Values from experiment

Experiments find that SrCu2O2 (tetragonal, direct) has a band gap of 3.3 eV. Experiment gives TlGaSnSe4 (cubic) a band gap of 1.84 eV. Experiments find that Bi2Te3 (approximate, tunneling) has a band gap of 0.2 eV. Experiments find that Hg2Ta2O7 has a band gap of 1.8 eV. Experiments find that Gd2O3 (film) has a band gap of 5.4 eV. Experiments find that InAs (approximate, bulk) has a band gap of 0.4 eV. Experiments find that HgS (red) has a band gap of 2.0 eV. Experiment gives CsSb a band gap of 0.8 eV. Experiments find that Bi2Se3 (indirect, bulk, approximate) has a band gap of 0.3 eV. Experiment gives Pb0.8Sn0.2Te (Fm-3m, NaCl type, 300 K) a band gap of 0.2 eV. Experiment gives Li2Mg2Ge2S6 a band gap of 3.18 eV. Experiments find that Ga2O3 (powder, Zn-doped) has a band gap of 4.6 eV.